{"formula": "AlI3 (average of non-bridging bonds, for Al-I)", "source": "experimental", "bond length [Å]": 2.453}
{"formula": "Y2(Pt(CN)4)3(H2O)21 (Pt-Pt spacing along chain, for Pt-Pt)", "source": "experimental", "bond length [Å]": 3.18}